- ScI3 (R-3, FeCl3 type, 298 K): standard entropy (measured) 197.5 J/(mol K)
- MgO (298.15 K): standard entropy (measured) 26.924 J/(mol K)
- UB4 (tetragonal, 298 K): standard entropy (measured) 71.1 J/(mol K)
- Na2CO3(H2O)10 (monoclinic, 298 K): standard entropy (measured) 565 J/(mol K)
- ZnCO3 (298 K): standard entropy (measured) 82.4 J/(mol K)
- Ho (298 K): standard entropy (measured) 75 J/(mol K)
- NH4H2AsO4 (298.15 K): standard entropy (measured) 172 J/(mol K)
- Th (α, 298.15 K): standard entropy (measured) 51.8 J/(mol K)
- InCl3 (monoclinic, 298 K): standard entropy (measured) 141 J/(mol K)
- Sn (298 K): standard entropy (measured) 51.55 J/(mol K)
- TiO2 (298 K): standard entropy (measured) 49.9 J/(mol K)
- NiWO4 (monoclinic, 298 K): standard entropy (measured) 118 J/(mol K)
- ThS2 (orthorhombic, 298 K): standard entropy (measured) 96.2 J/(mol K)
- AsI3 (298 K): standard entropy (measured) 213.1 J/(mol K)
- CoSO4 (298 K): standard entropy (measured) 117.4 J/(mol K)
- YCl3 (monoclinic): standard entropy (measured) 138 J/(mol K)